Ta (298 K) | experimental | elastic constant C44 82.55 GPa
SrTiO3 (293 K) | experimental | elastic constant C44 123.6 GPa
MgSiO3 (enstatite, 298 K) | experimental | elastic constant C44 78 GPa
Ta (bcc) | experimental | elastic constant C44 87 GPa
NaBr (Fm-3m, NaCl structure, adiabatic, 4.2 K) | experimental | elastic constant C44 10.7 GPa
Ta (cubic, 298 K) | experimental | elastic constant C44 82.5 GPa
CsCl (300 K) | experimental | elastic constant C44 8.063 GPa
K | experimental | elastic constant C44 2.6 GPa
LiNbO3 (R3c) | experimental | elastic constant C44 60 GPa
ZnS (cubic, 298 K) | experimental | elastic constant C44 41 GPa
HoNi2B2C (I4/mmm, 77 K) | experimental | elastic constant C44 60.2 GPa
Ge (300 K) | experimental | elastic constant C44 68.3 GPa
GaAs (adiabatic, 298 K) | experimental | elastic constant C44 59.4 GPa
C (Fd-3m, diamond, adiabatic, 298 K) | experimental | elastic constant C44 578 GPa
Li (298 K) | experimental | elastic constant C44 9.6 GPa
TiNi | experimental | elastic constant C44 34.77 GPa